Reported measurements

compound	core-level binding energy (lab-measured) [eV]
V (2s, for V)	627.2
V2O5 (O 1s, as-received, for O)	530.2
KI (3s, for I)	1071.5
La2O3 (3d5/2, for La)	834.8